## Cd2Sb2O7 (Fd-3m, pyrochlore)
Experimental results
unit cell: a = 10.18 Å

## RbClO4 (orthorhombic)
Experimental results
unit cell: a = 7.49 Å, b = 9.269 Å, c = 5.814 Å

## La (P63/mmc, dhcp, along c)
Experimental results
unit cell: c = 12.171 Å

## SiC (4H)
Experimental results
unit cell: a = 3.073 Å, c = 10.05 Å